Values from experiment

As measured, KCl ((100) face, for Ar) is found to have a heat of adsorption of 8.71 kJ/mol.
Co (film, initial heat, polycrystalline evaporated film, for CO) was studied experimentally, and its heat of adsorption equals 197 kJ/mol.
Ru (powder, initial heat, surface possibly not fully clean, for H2) was studied experimentally, and its heat of adsorption equals 65 kJ/mol.
Ni ((111) face, for CO) was studied experimentally, and its heat of adsorption equals 111 kJ/mol.